Measured properties

formula	refractive index (experimental)
K4Na2Ca9Al18(OH)36(PO3OH)12(PO4)6(H2O)8 (at 589 nm, englishite, greatest principal value)	1.572
Al2O3 (R-3c, sapphire, average index, visible region)	1.76
KAl3Si3O10(OH)2 (at 535 nm, muscovite, least principal value)	1.5635
SrTiO3 (at 404.6 nm, 294 K)	2.6466
KAuCl3Br (at 589 nm, least principal value)	1.755
KThF5 (at 589 nm, least principal value)	1.47
Ge (amorphous, film, after annealing, approximate, low-energy (long-wavelength) limit)	4.2
KNbO3 (at 532.1 nm, greatest principal value)	2.3807
LiNbO3 (at 550 nm, in the basal plane, 300 K)	2.29
La(NO3)3(H2O)4 (at 589 nm, middle principal value)	1.568
Ba3La(TaO4)3 (at 589 nm, middle principal value)	2.161
TiO2 (at 589 nm, anatase, greatest principal value)	2.561
BaB2O4 (at 530 nm, β, in the basal plane)	1.6741
KAl3Si3O10(OH)2 (at 589 nm, muscovite, natural, probable minor ferrophengite admixture, greatest principal value)	1.598
Mg0.8Fe1.2SiO4 (Pnma, at 589 nm, olivine, greatest principal value)	1.794
CdCl2 (at 589 nm, middle principal value)	1.85